CsH₃(SeO₃)₂ is a wide-gap material. Its bandgap is 4.77 eV.

LaCrO₃ (E_g = 3.21 eV) is a wide-gap material.